Reported measurements

| composition | Grüneisen parameter, experimental |
|---|---|
| Hg2Cl2 (tetragonal, thermodynamic, using Hill average bulk modulus, 298 K) | 1.387 |
| KI (283 K) | 1.47 |
| K (293 K) | 1.34 |
| Na (298 K) | 1.33 |
| Bi (from cV/beta extrapolated to 0 K) | 1.12 |
| CdTe (limit T to 0 K, from thermal data) | -0.85 |
| Au (heat capacity taken from Debye model, 298 K) | 3.17 |
| ZnSe (F-43m, zincblende, low-temperature limit, from thermal expansion) | 0 |
| Sb (298 K) | 1.18 |
| Mg2SiO4 (Pnma, olivine, from measured expansion, bulk modulus and heat capacity, 298 K) | 1.161 |
| Na (from measured expansion, compressibility, heat capacity, 298 K) | 1.25 |
| Mg2SiO4 (Pnma, forsterite) | 1.15 |
| NaI | 1.74 |
| HgTe (limit T to 0 K, from thermal data) | -1.2 |
| SrTiO3 (Pm-3m, perovskite, cubic, 298 K) | 1.627 |
| RbF (Fm-3m, NaCl structure, 298 K) | 1.37 |
| KI (Fm-3m, NaCl structure, 298 K) | 1.45 |
| SrF2 (Fm-3m, fluorite, low-temperature limit) | 0.7 |
| BeO (hexagonal, high-temperature value) | 1.38 |
| KCl (Fm-3m, halite) | 1.45 |
| AgCl (derived from expansion, compressibility and heat capacity) | 2.12 |
| CaF2 (Fm-3m, fluorite, 295.5 K) | 1.679 |
| Pd (Fm-3m, fcc) | 2.23 |
| Pb (from cV/beta extrapolated to 0 K) | 2.35 |